Experimental results

Experiments find that Bi2Te3 (R-3m, tetradymite type, 298 K) has a thermal conductivity of 1.9 W/(m K).